Values from experiment

composition, source, static permittivity
"KSCN (at 2 MHz, 298 K)", lab-measured, 7.9
"PbZrO3 (approximate, antiferroelectric phase below transition, 473 K)", lab-measured, 100
"ZnWO4 (eps22, at 5 to 500 kHz, along b, 298 K)", lab-measured, 16
"SiO2 (α-quartz, constant stress, along c, 293 K)", lab-measured, 4.6